Laboratory data

By experiment, one obtains for Mn (polycrystal, complex cubic) a transverse speed of sound of 3330 m/s. Measurements on Mg (mean value) yield a transverse speed of sound of 3050 m/s. By experiment, one obtains for Zn3P2 (polycrystal) a transverse speed of sound of 2500 m/s. By experiment, one obtains for Na2CoGeO4 (orthorhombic, along [011]) a transverse speed of sound of 2810 m/s. Measurements on SiO2 (quartz, slow shear mode, along a) yield a transverse speed of sound of 3310 m/s. By experiment, one obtains for Zn4Si2O7(OH)2(H2O) (hemimorphite, single observed shear mode, near a-b plane; along = direction cosines, along [-0.533,0.846,0.005], 298 K) a transverse speed of sound of 2470 m/s. Measurements on CaMgSi2O6 (diopside, average over crystal directions, 298 K) yield a transverse speed of sound of 4390 m/s. Measurements on Ti2SC (211 MAX phase) yield a transverse speed of sound of 5200 m/s. By experiment, one obtains for Al (isotropic, derived from tabulated elastic moduli) a transverse speed of sound of 3110 m/s. By experiment, one obtains for LiNbO3 (R3c, polarised along X, along Y) a transverse speed of sound of 3960 m/s. By experiment, one obtains for BN (P63mc, wurtzite, orientational average) a transverse speed of sound of 11400 m/s. By experiment, one obtains for SiO2 (quartz, slow shear mode C, SC cut (phi 22°, theta 34°), along normal to SC cut) a transverse speed of sound of 3600 m/s. By experiment, one obtains for Si (along [100]) a transverse speed of sound of 5840 m/s. Measurements on URu2Si2 (tetragonal, polarised along b, along a) yield a transverse speed of sound of 3610 m/s. By experiment, one obtains for (Mg0.85Fe0.11)2SiH0.16O4 (Fd-3m, ringwoodite, isotropic aggregate from single-crystal constants, hydrous, 298 K) a transverse speed of sound of 5320 m/s. By experiment, one obtains for TiO2 (P42/mnm, rutile, polarised [1-10], from elastic constants and density, along [110]) a transverse speed of sound of 3380 m/s. Measurements on Zn4Si2O7(OH)2(H2O) (hemimorphite, single observed shear mode, near a-b plane; along = direction cosines, along [-0.978,0.209,0.021], 298 K) yield a transverse speed of sound of 2630 m/s. By experiment, one obtains for Cr (isotropic, derived from tabulated elastic moduli) a transverse speed of sound of 4000 m/s. By experiment, one obtains for BaSnO3 (Pm-3m, cubic perovskite) a transverse speed of sound of 3330 m/s. By experiment, one obtains for Ti3AlC2 (312 MAX phase) a transverse speed of sound of 5440 m/s. Measurements on Re (P63/mmc, hcp) yield a transverse speed of sound of 2930 m/s. Measurements on Zn4Si2O7(OH)2(H2O) (hemimorphite, single observed shear mode, near a-b plane; along = direction cosines, along [-0.469,-0.882,0.047], 298 K) yield a transverse speed of sound of 2540 m/s. Measurements on Ir (polycrystal, 293 K) yield a transverse speed of sound of 3040 m/s. By experiment, one obtains for BaTiO3 (4mm, thickness shear, piezoelectrically stiffened, along a) a transverse speed of sound of 3660 m/s. By experiment, one obtains for Mg1.8Fe0.2SiO4 (Fd-3m, ringwoodite, hydrous sample, water content not in formula, along [100]) a transverse speed of sound of 5540 m/s. By experiment, one obtains for ZnO (P63mc, wurtzite, thickness shear, piezoelectrically stiffened, along a) a transverse speed of sound of 2940 m/s. By experiment, one obtains for W (along [100]) a transverse speed of sound of 2860 m/s. By experiment, one obtains for Cd (P63/mmc, hcp (Mg type)) a transverse speed of sound of 1690 m/s. Measurements on NaCN (Fm-3m, cubic, NaCl type (NaCN I), along [111], 353 K) yield a transverse speed of sound of 1660 m/s. By experiment, one obtains for Ta2AlC (211 MAX phase) a transverse speed of sound of 3250 m/s. By experiment, one obtains for SiO2 (quartz, polarised parallel to X, along AC cut normal) a transverse speed of sound of 3320 m/s. Measurements on Nb (Im-3m, bcc) yield a transverse speed of sound of 2100 m/s.